{"formula": "MnPd (powder, 293 K)", "source": "experimental", "unit cell": "a = 4.07 Å, c = 3.587 Å"}
{"formula": "Cu2BaGeSe4 (trigonal)", "source": "experimental", "unit cell": "a = 6.49 Å"}
{"formula": "Y2Os3Si5 (P4/mnc, Sc2Fe3Si5 type)", "source": "experimental", "unit cell": "a = 10.68 Å, c = 5.658 Å"}
{"formula": "CoHf2 (Fd-3m, E9_3)", "source": "experimental", "unit cell": "a = 12.067 Å"}